Laboratory data

In the laboratory, CaHAsO4 (P-1, weilite, shortest As-O distance, As(2) site, for As-O) shows a bond length of 1.667 Å.
According to lab measurements, CaC2 (I4/mmm, I, tetragonal, for C-C) has a bond length of 1.2 Å.
In the laboratory, YBa2Cu4O8 (Cmmm, Y-124, Cu1-O4 site pair, two equal bonds, for Cu-O) shows a bond length of 1.943 Å.
According to lab measurements, Sn2S3 (mean over 3-coordinate Sn(II), for Sn-S) has a bond length of 2.67 Å.
According to lab measurements, Bi2S3 (bismuthinite, shortest Bi-S distance, for Bi-S) has a bond length of 2.54 Å.
In the laboratory, CuMgAl2 (δ-CuMgAl2 (oC16), for Mg-Al) shows a bond length of 2.97 Å.
In the laboratory, MnBr2(H2O)2 (C2/m, CoCl2·2H2O type, monoclinic, shorter of two Mn-Br distances in chain, for Mn-Br, 298 K) shows a bond length of 2.675 Å.
In the laboratory, PbMo6S8 (R-3, rhombohedral, shortest intracluster distance, within Mo3 triangle, for Mo-Mo) shows a bond length of 2.679 Å.
In the laboratory, U (α, for U-U, 298 K) shows a bond length of 2.77 Å.
In the laboratory, Nb6Cl14 (orthorhombic, centrifugal Cl, longer of two types, for Nb-Cl) shows a bond length of 3.04 Å.
In the laboratory, ReCl3 (terminal Cl, out of plane, for Re-Cl) shows a bond length of 2.29 Å.
In the laboratory, Pt (Fm-3m, fcc, for Pt-Pt, 100 K) shows a bond length of 2.77 Å.
In the laboratory, RbCl (for Rb-Cl, 298 K) shows a bond length of 3.291 Å.
According to lab measurements, Na2ZnSi2O6 (Fdd2, chkalovite type, shorter of two Zn-O distances, for Zn-O) has a bond length of 1.936 Å.
In the laboratory, SbBr3 (intramolecular bond in molecular crystal, for Sb-Br) shows a bond length of 2.5 Å.
In the laboratory, FeSb2 (Pnnm, shorter of two Fe-Sb distances, for Fe-Sb) shows a bond length of 2.58 Å.